Experimental results

Fe2(CrO4)2Cr2O7(H2O)4 (P2/c, α) | experimental | density 2.7 g/cm³
SrSe (cubic) | experimental | density 4.5 g/cm³
PrScO3 (perovskite, from unit-cell volume) | experimental | density 6 g/cm³
Gd (293 K) | experimental | density 7.8 g/cm³
Ba0.56Sr0.44ZrO3 (theoretical X-ray density) | experimental | density 5.9 g/cm³
Rh (initial density of shock samples) | experimental | density 12 g/cm³
Mo (Im-3m, b.c.c., 293 K) | experimental | density 10 g/cm³
Sb2O3 (valentinite) | experimental | density 5.8 g/cm³